ZrTe₅ (Eg = 0.07 eV) is a narrow-gap material.

The band gap of RhZr is 0 eV, as it is metallic.

The band gap of Zr₃Al is 0 eV, as it is metallic.

What is the band gap of ZrMo₂? It has none, as it is a metal.